Experimental results

NH4H2PO4 (at 694.3 nm, tetragonal, d14) | experimental | second-harmonic coefficient 0.4 pm/V